{"formula": "KSCN", "source": "measured", "unit cell": "a = 6.66 Å, b = 6.635 Å, c = 7.58 Å"}
{"formula": "SrBe2(PO4)2 (strontiohurlbutite)", "source": "measured", "unit cell": "a = 8 Å, b = 8.986 Å, c = 8.418 Å"}
{"formula": "Cr2Sn3Se7 (orthorhombic)", "source": "measured", "unit cell": "a = 23.097 Å, b = 3.831 Å, c = 12.541 Å"}
{"formula": "Ba0.5Sr0.5MnO2.78 (P63/mmc, 4H)", "source": "measured", "unit cell": "a = 5.585 Å, c = 9.212 Å"}
{"formula": "ZrSi (orthorhombic)", "source": "measured", "unit cell": "b = 3.785 Å"}
{"formula": "K(NbO)P2O7", "source": "measured", "unit cell": "a = 5.171 Å, b = 11.843 Å, c = 11.727 Å"}
{"formula": "CsNH2 (CsCl type, high-temperature form, 323 K)", "source": "measured", "unit cell": "a = 4.063 Å"}
{"formula": "RbB5O8 (β, 298 K)", "source": "measured", "unit cell": "a = 7.553 Å, b = 11.857 Å, c = 14.813 Å"}
{"formula": "Ni6Fe2(OH)16(SO4)(H2O)7 (hydrohonessite)", "source": "measured", "unit cell": "a = 3.09 Å, c = 10.8 Å"}
{"formula": "Ne (Fm-3m, fcc, cryogenic solid)", "source": "measured", "unit cell": "a = 4.46 Å"}
{"formula": "Sm2.2S2.6As0.4 (film, polycrystalline film, microprobe composition)", "source": "measured", "unit cell": "a = 8.51 Å"}
{"formula": "Na4SiSe4 (orthorhombic)", "source": "measured", "unit cell": "a = 14.182 Å, b = 9.208 Å, c = 7.122 Å"}
{"formula": "La (α, hexagonal)", "source": "measured", "unit cell": "a = 3.772 Å, c = 12.144 Å"}
{"formula": "Sr9.92Nd0.05(PO4)6F2 (P63/m, apatite)", "source": "measured", "unit cell": "a = 9.716 Å, c = 7.281 Å"}
{"formula": "EuCl3(H2O)6 (298 K)", "source": "measured", "unit cell": "c = 7.96 Å"}
{"formula": "CsI (CsCl type)", "source": "measured", "unit cell": "a = 4.571 Å"}
{"formula": "UAl3 (Pm-3m, AuCu3 type, 573 K)", "source": "measured", "unit cell": "a = 4.285 Å"}
{"formula": "AgPbSbS3 (freieslebenite, monoclinic)", "source": "measured", "unit cell": "c = 5.88 Å"}
{"formula": "FeO(OH) (feroxyhyte (delta'))", "source": "measured", "unit cell": "a = 2.93 Å, c = 4.56 Å"}
{"formula": "CuCl (cF8)", "source": "measured", "unit cell": "a = 5.41 Å"}
{"formula": "Ni2(CO3)(OH)2 (nullaginite)", "source": "measured", "unit cell": "a = 9.23 Å, b = 12.001 Å, c = 3.091 Å"}
{"formula": "K4(UO2)(CO3)3", "source": "measured", "unit cell": "c = 12.226 Å"}
{"formula": "Fe0.4Mo6S8Sn (R-3, Chevrel phase)", "source": "measured", "unit cell": "a = 9.226 Å, c = 11.342 Å"}
{"formula": "BiBa2V2PO11", "source": "measured", "unit cell": "a = 12.266 Å, b = 7.615 Å, c = 11.312 Å"}
{"formula": "La12B11O31F7 (triclinic)", "source": "measured", "unit cell": "a = 7.734 Å, b = 7.786 Å, c = 13.869 Å"}
{"formula": "Rb3C60 (powder, fcc)", "source": "measured", "unit cell": "a = 14.42 Å"}
{"formula": "IrAsS (pyrite type, 298 K)", "source": "measured", "unit cell": "a = 5.791 Å"}
{"formula": "NaAl11O17 (P63/mmc, β-Al2O3, typical cell, varies with Na2O content)", "source": "measured", "unit cell": "a = 5.593 Å, c = 22.61 Å"}
{"formula": "(PbSe)1.14(NbSe2)3 (powder, monoclinic misfit layer, PbSe sublattice)", "source": "measured", "unit cell": "a = 5.986 Å, b = 6.011 Å, c = 25.087 Å"}
{"formula": "Mn2SiSe4 (orthorhombic)", "source": "measured", "unit cell": "a = 13.307 Å"}
{"formula": "TiO (fcc, 1773 K)", "source": "measured", "unit cell": "a = 4.262 Å"}
{"formula": "TiTe2", "source": "measured", "unit cell": "c = 6.593 Å"}